Laboratory data

formula & method & bond length [Å] \\
\hline
K2B5O8(OH)(H2O)2 (mean over BO4 tetrahedra, for B-O) & experiment & 1.483 \\
NaB(OH)4(H2O)2 (mean over BO4 tetrahedra, for B-O) & experiment & 1.476 \\
MgSO4(H2O) (mean of six in MeO6 octahedron, for Mg-O) & experiment & 2.083 \\
I2O5 (I2-O5, bridging, for I-O) & experiment & 1.95 \\
Cs8Mo30Se32 (R-3, within Mo(2) triangle, for Mo-Mo) & experiment & 2.68 \\
Mg3Al2Si4O12 (pyrope garnet, mean of MgO8 polyhedron, for Mg-O) & experiment & 2.27 \\
Li2CrO4 (R-3, phenacite structure, for Li-O) & experiment & 1.96 \\
LaGa2 (AlB2 type, for La-Ga) & experiment & 3.34 \\
TiO2 (Pbca, brookite, Ti-O(Ib) bond, shortest, for Ti-O, 898 K) & experiment & 1.881 \\
ZnCr2S4 (Fd-3m, spinel, octahedral site, for Cr-S) & experiment & 2.401 \\
BaF2 (cubic, for Ba-F) & experiment & 2.685 \\
DyFeO3 (Pnma, powder, orthorhombic perovskite, Pbnm setting, shortest Fe-O, to O(1), for Fe-O) & experiment & 2 \\
MgZn2 (P63/mmc, MgZn2 type, for Zn-Zn) & experiment & 2.54 \\
CdS (zincblende or wurtzite form, not distinguished, for Cd-S) & experiment & 2.52 \\
KBr (six-coordinate structure, for K-Br) & experiment & 3.3 \\
Mg(PO2Cl2)2(POCl3)2 (P-1, P(3)-O(3), PO2Cl2 group, for P-O) & experiment & 1.434 \\
SiC (F-43m, zincblende, for Si-C) & experiment & 1.9 \\
CaTiSiO5 (titanite, 2 longest of 6 bonds, for Ti-O) & experiment & 2.02 \\
ZnF2(Pb5(CrO4)3SiO4)2 (P-1, hemihedrite, Si-O(15), for Si-O) & experiment & 1.65 \\
Mg2SiO4 (Pnma, forsterite, Mg(1)-O(3) bond, for Mg-O, 803 K) & experiment & 2.147 \\
Pb(Sc0.6667W0.3333)O3 (average over mixed Sc/W sites, PDF peak position, 20 K and 290 K data, for Sc/W-O) & experiment & 2.1 \\
CaMg(CO3)2 (R-3, dolomite, for C-O) & experiment & 1.283 \\
CuPbAsS3 (Pmn21, seligmannite, shortest Cu-S distance, for Cu-S) & experiment & 2.261 \\
Ce3Co11B4 (P6/mmm, Ce3Co11B4 type, for Co-B) & experiment & 2.08 \\